composition & method & birefringence \\
\hline
Ca2B(OH)4(AsO4) (at 589 nm, cahnite) & experiment & 0.001 \\
AlO(OH) (Pnma, at 589 nm, diaspore) & experiment & 0.048 \\
CaTiSiO5 (at 589 nm, titanite) & experiment & 0.15 \\
MgF2 (P42/mnm, at 589 nm, rutile type) & experiment & 0.012 \\
BaB2O4 (R3c, at 1064 nm, β) & experiment & 0.1127 \\
Pb3Ca2(AsO4)3Cl (at 589 nm, hedyphane) & experiment & 0.01 \\
CaSiO3 (at 589 nm, wollastonite (triclinic), n_gamma - n_alpha, biaxial) & experiment & 0.014 \\
Be2BO3(OH) (at 589 nm, hambergite) & experiment & 0.072 \\
BaTeMo2O9 (at 499654 nm, α, orthorhombic, n_z - n_y (dielectric axes), at 0.6 THz) & experiment & 1.75 \\
Fe2O3 (hematite) & experiment & 0.287 \\
Ca4Al6Si6O25 (at 589 nm, meionite) & experiment & 0.035 \\
Mg3(Si2O5)(OH)4 (antigorite) & experiment & 0.011 \\
K2Mg(SeO4)2(H2O)6 (at 589 nm, monoclinic Tutton's salt) & experiment & 0.017 \\
ZnGeP2 (positive (ne > no)) & experiment & 0.039 \\
S (orthorhombic) & experiment & 0.29 \\
GaSe (approximate) & experiment & 0.3 \\
Al6Si2O13 (at 589 nm, mullite) & experiment & 0.01 \\
Mg2Al4Si5O18 (cordierite) & experiment & 0.01 \\
NaAlSi2O6 (jadeite, average value for the natural mineral) & experiment & 0.0135 \\
FeCO3 (at 589 nm, siderite, uniaxial negative) & experiment & 0.242 \\
Na2B4O5(OH)4(H2O)3 (at 589 nm, tincalconite) & experiment & 0.01 \\
MnCO3 (at 589 nm, rhodochrosite) & experiment & 0.21 \\
CaSO4(H2O)2 (at 600 nm, gypsum) & experiment & 0.0091 \\
Fe3B7O13I (boracite, switchable, sign reverses on 180° ferroelectric switching, light along polar axis, 298 K) & experiment & 0.002 \\
BaTiO3 (at 550 nm) & experiment & 0.07 \\
BeAl2O4 (at 589 nm, chrysoberyl, gem material coloured by ferric iron) & experiment & 0.009 \\
Al2SiO4F2 (at 589 nm, topaz, white/blue variety) & experiment & 0.01 \\
Na2Ca2(Al2Si3O10)3(H2O)8 (C2, mesolite) & experiment & 0.001 \\
Fe2O3 (haematite, pigment) & experiment & 0.21 \\
Cr2(PO4)2(H2O) (at 589 nm) & experiment & 0.03 \\
NH4H2PO4 (at 589 nm, negative uniaxial) & experiment & 0.0454 \\
SnO2 (P42/mnm, at 589 nm, cassiterite, uniaxial positive) & experiment & 0.09 \\